Reported measurements

When LaOF (powder, cubic, phase in 50% SrO/LaF3 catalyst) is measured, the unit cell is a = 5.76 Å. Researchers measured Cu2GeS3 (α, tetragonal) and found that its unit cell is a = 5.316 Å. Researchers measured La1.9Ca0.1CuO4 (tetragonal, nominal O4, 298 K) and found that its unit cell is a = 3.78 Å, c = 13.158 Å. Researchers measured EuCl2 (powder, PbCl2 type, Pbnm setting, 298 K) and found that its unit cell is a = 8.961 Å.